According to lab measurements, Ti (alpha, for Ti, in the basal plane, 873 to 1133 K) has a diffusion prefactor D0 of 14 cm²/s.
In the laboratory, Fe0.9881Si0.0119 (polycrystal, for Nb, 1354 to 1474 K) shows a diffusion prefactor D0 of 1.29 cm²/s.
According to lab measurements, Fe (Fm-3m, gamma, chemical diffusion, solid solution range, for P, 1523 to 1623 K) has a diffusion prefactor D0 of 28.3 cm²/s.
In the laboratory, Fe0.872Cr0.128 (α, for Cr, 1173 to 1473 K) shows a diffusion prefactor D0 of 1.3 cm²/s.